Reported measurements

Experiments find that CdS has an elastic constant C44 of 15.04 GPa.
Experiments find that NaClO3 (cubic) has an elastic constant C44 of 11.8 GPa.
Experiment gives RbMnF3 (adiabatic, 298 K) an elastic constant C44 of 31.9 GPa.
Experiments find that Li (175 K) has an elastic constant C44 of 9.6 GPa.
Experiments find that Ni3Fe (298 K) has an elastic constant C44 of 124 GPa.
Experiment gives KBr (473 K) an elastic constant C44 of 4.8 GPa.
Experiments find that EuF2 (Fm-3m, fluorite, 300 K) has an elastic constant C44 of 29.9 GPa.
Experiments find that LiF (298 K) has an elastic constant C44 of 63.64 GPa.
Experiment gives KI (Fm-3m, rocksalt, low-temperature limit) an elastic constant C44 of 3.7 GPa.
Experiment gives KAl3Si3O10(OH)2 (muscovite) an elastic constant C44 of 16.5 GPa.
Experiments find that SnF2 (monoclinic, Cartesian axes 1 along a, 2 along b, 293 K) has an elastic constant C44 of 17.35 GPa.
Experiments find that Al2O3 (trigonal) has an elastic constant C44 of 147 GPa.
Experiment gives ZnS (β) an elastic constant C44 of 46.13 GPa.
Experiments find that Mg (hexagonal, adiabatic, 298 K) has an elastic constant C44 of 16.42 GPa.
Experiments find that La2CuO4 (orthorhombic, axis 3 normal to Cu-O planes; in-plane axes 1 and 2 not distinguished, 297 K) has an elastic constant C44 of 65.6 GPa.
Experiment gives LiF (Fm-3m, NaCl structure, adiabatic, 298 K) an elastic constant C44 of 63.5 GPa.
Experiments find that PtSb2 (Pa-3, pyrite, 298 K) has an elastic constant C44 of 59 GPa.
Experiments find that Be3Al2Si6O18 (beryl, 298 K) has an elastic constant C44 of 65.8 GPa.
Experiment gives HoNi2B2C (77 K) an elastic constant C44 of 60.2 GPa.
Experiments find that GaSb (cubic) has an elastic constant C44 of 43.2 GPa.
Experiment gives MgSiO3 (enstatite (orthorhombic pyroxene), 298 K) an elastic constant C44 of 77.6 GPa.
Experiments find that Al2O3 (500 K) has an elastic constant C44 of 142.56 GPa.
Experiment gives C (Fd-3m, diamond, 300 K) an elastic constant C44 of 573.8 GPa.
Experiment gives AgBr (bromyrite, 473 K) an elastic constant C44 of 6.53 GPa.
Experiment gives RbBr (300 K) an elastic constant C44 of 3.84 GPa.
Experiments find that Mo (isothermal, 293 K) has an elastic constant C44 of 110 GPa.
Experiment gives MgO (periclase, 298 K) an elastic constant C44 of 155 GPa.
Experiment gives ZrSiO4 (zircon) an elastic constant C44 of 113.6 GPa.
Experiments find that MnO (Fm-3m, rocksalt, 296 K) has an elastic constant C44 of 78.3 GPa.
Experiments find that Al (298 K) has an elastic constant C44 of 28.53 GPa.
Experiments find that La3Ga5SiO14 (P321, langasite, 1224 K) has an elastic constant C44 of 47.7 GPa.
Experiments find that NaF (300 K) has an elastic constant C44 of 27.94 GPa.